Q: What static permittivity has been measured for BaSO4 (barite, along principal axis 3)?
A: 8.2.

Q: What static permittivity has been measured for BiFeO3 (film, undoped film)?
A: 25.

Task: give the experimental result for Ba4Sm9.3333Ti18O54 (ceramic, microwave frequency).
Answer: static permittivity 81

Task: give the experimental result for Ca0.104Sr0.026Li0.435Nd0.435TiO3 (ceramic, perovskite, microwave frequency (GHz), over 98% dense).
Answer: static permittivity 112

Q: What static permittivity has been measured for SiO2 (hexagonal, in the basal plane, 298 K)?
A: 4.5.

Q: What static permittivity has been measured for Pb0.98Ca0.02ZrO3 (ceramic, orthorhombic perovskite, approximate)?
A: 99.

Task: give the experimental result for NaCl (Fm-3m, NaCl structure, at 1 kHz, 300 K).
Answer: static permittivity 5.9

Q: What static permittivity has been measured for Mg(OH)2 (powder)?
A: 7.